Measured properties

compound & method & formation enthalpy [kcal/mol] \\
\hline
Mg7Si8O22(OH)2 (anthophyllite, 298 K) & experiment & -2890 \\
As (yellow, relative to gray As, 298 K) & experiment & 3.5 \\
ZrSi (Pnma, B27 orthorhombic) & experiment & -35 \\
CrSi2 (298 K) & experiment & -19 \\